Mo6Se8 is a metallic conductor, and has no forbidden gap.

Lanthanum molybdenum sulfide is a metal, with no forbidden gap.

Ti0.625Mo0.375 is a metal, with no forbidden gap.

The forbidden gap of Mo0.8Rh0.2 is 0 eV, as it is metallic.

Molybdenum nickel boride (Mo2NiB2) is metallic, so its forbidden gap is 0 eV.

What is the forbidden gap of Be22Mo? It has none, as it is a metal.